| formula | density [g/cm³], lab-measured |
|---|---|
| Pd (Fm-3m, calculated from cell) | 12.04 |
| CaAl2Si2O8 (svyatoslavite) | 2.687 |
| (NH4)2MgH2(PO4)2(H2O)4 (Pbca, schertelite, calculated from X-ray cell) | 1.83 |
| Ca5Si6O16(OH)2(H2O)5 (clinotobermorite) | 2.58 |
| Pd (Fm-3m, calculated from lattice constant) | 12.04 |
| Mn20Fe6P16O69(H2O)27 (landesite, specific gravity of mineral) | 3.03 |
| Pb1.17Bi1.83S3.74Cl0.17Se0.09 (chlorine-bearing galenobismutite, orthorhombic, calculated from X-ray cell) | 7.1 |
| Fe2Al4Si2O10(OH)4 (chloritoid) | 3.5 |